Measured properties

Task: give the experimental result for Cu (approximate rounded engineering value).
Answer: density 8960 kg/m³

Task: give the experimental result for Fe3Al (Fm-3m, DO_3).
Answer: density 6750 kg/m³

Q: What density has been measured for Fe3O4 (Fd-3m, magnetite)?
A: 5128 kg/m³.

Task: give the experimental result for Ga2O3 (hexagonal).
Answer: density 6440 kg/m³

Task: give the experimental result for Ca(NO3)2(H2O)4.
Answer: density 1858 kg/m³

Task: give the experimental result for Be (293 K).
Answer: density 1822 kg/m³

Q: What density has been measured for Ne (solid, 20 K)?
A: 1484 kg/m³.

Task: give the experimental result for CaSiO3.
Answer: density 2905 kg/m³

Task: give the experimental result for Ag (average for cast and hammered metal, 298 K).
Answer: density 10510 kg/m³

Q: What density has been measured for Pt (293 K)?
A: 21420 kg/m³.

Q: What density has been measured for Mo (99.84% pure, 273.15 K)?
A: 10200 kg/m³.

Task: give the experimental result for Y6WO12 (Fm-3m).
Answer: density 6000 kg/m³